Researchers measured Ag0.38Pb3.23Sb0.38Te4 (tetragonal, calculated from X-ray cell) and found that its density is 7.91 g/cm³.

When Ag3AsO4 (P-43n) is measured, the density is 6.657 g/cm³.

When Ga (orthorhombic (α), 293 K) is measured, the density is 5.91 g/cm³.

Researchers measured YAlO3 (approximate) and found that its density is 5.35 g/cm³.

Researchers measured FeAsS (P21/c, arsenopyrite, from unit cell) and found that its density is 6.189 g/cm³.

Researchers measured Se (478.7 K) and found that its density is 4.6919 g/cm³.

Researchers measured CoSO4(H2O)7 and found that its density is 1.92 g/cm³.

When CaAl2(Si2O7)(OH)2(H2O) (lawsonite, given as specific gravity) is measured, the density is 3.09 g/cm³.

When AcPO4(H2O)0.5 (hexagonal LaPO4.1/2H2O type, X-ray density from lattice constants) is measured, the density is 5.48 g/cm³.

When IrPS (pyrite-type derivative, 298 K) is measured, the density is 9.4 g/cm³.

When Hf (hexagonal, 298 K) is measured, the density is 13.31 g/cm³.

Researchers measured SrSO4 (Pnma, celestine, measured specific gravity) and found that its density is 3.97 g/cm³.

Researchers measured Po (R-3m, β (simple rhombohedral)) and found that its density is 9.398 g/cm³.

When Tl (535 K) is measured, the density is 11.6 g/cm³.

Researchers measured Na8Sn2(Ge2S6)2 (monoclinic, calculated from X-ray cell) and found that its density is 3.054 g/cm³.

When Mg(NH4)(PO4)(H2O)6 (struvite, 298 K) is measured, the density is 1.71 g/cm³.

When Er (hexagonal) is measured, the density is 9.05 g/cm³.

Researchers measured MgCO3 (hexagonal, 293 K) and found that its density is 2.96 g/cm³.

Researchers measured Ag0.80Au0.20 (298 K) and found that its density is 12.3 g/cm³.

When WC is measured, the density is 15.8 g/cm³.

When UO (Fm-3m, rock salt, from lattice constant 4.93 A) is measured, the density is 14 g/cm³.

Researchers measured NiSe (hexagonal, 298 K) and found that its density is 7.2 g/cm³.

Researchers measured ZnS (P63mc, wurtzite, 298 K) and found that its density is 4.0859 g/cm³.

Researchers measured Rb3B2P3O11(OH)2 (monoclinic, calculated from X-ray cell) and found that its density is 3.055 g/cm³.